Reported measurements

By experiment, one obtains for Si (300 K) an electron mobility of 1300 cm²/(V s). Measurements on Ti0.97Nb0.03O2 (I41/amd, film, 1.2e+21 carriers per cm³, anatase, epitaxial on SrTiO3(100), degenerate n-type) yield an electron mobility of 22 cm²/(V s). Measurements on GaP yield an electron mobility of 120 cm²/(V s). By experiment, one obtains for ZnO (film, 6.4e+20 carriers per cm³, Al-doped, n-type, Hall) an electron mobility of 20.9 cm²/(V s). By experiment, one obtains for Ti4O7 (high-temperature phase, 300 K) an electron mobility of 1 cm²/(V s). By experiment, one obtains for Ga0.62In0.38P (4e+16 carriers per cm³, n-type, S-doped, Hall, 300 K) an electron mobility of 550 cm²/(V s). By experiment, one obtains for InP (F-43m, sphalerite, 298 K) an electron mobility of 5400 cm²/(V s). Measurements on CdS (high-purity, 300 K) yield an electron mobility of 250 cm²/(V s). Measurements on Si (low doping, low field, 298 K) yield an electron mobility of 1450 cm²/(V s). By experiment, one obtains for SiC (P63mc, film, 5.6e+16 carriers per cm³, 6H, n-type, N-doped epilayer, Hall) an electron mobility of 302 cm²/(V s). Measurements on PbTe (intrinsic, 298 K) yield an electron mobility of 2000 cm²/(V s). By experiment, one obtains for ZnO (film, 3.3e+16 carriers per cm³, c-axis oriented polycrystalline film, pulsed laser deposition at 3 mTorr oxygen, Hall) an electron mobility of 0.7 cm²/(V s). By experiment, one obtains for Pt (Hall) an electron mobility of 1.7 cm²/(V s). Measurements on ZnO (film, 1.1e+19 carriers per cm³, undoped, PLD at 40 Pa O2, annealed at 300 C) yield an electron mobility of 91.1 cm²/(V s). By experiment, one obtains for GaAs (relatively pure sample, 300 K) an electron mobility of 8000 cm²/(V s). Measurements on Ge (Fd-3m, diamond, pure, 300 K) yield an electron mobility of 3900 cm²/(V s).